Te (heat of sublimation to monatomic gas, 298 K) | experimental | cohesive energy 47 kcal/mol
Tm (heat of sublimation at 298 K, 298 K) | experimental | cohesive energy 58.3 kcal/mol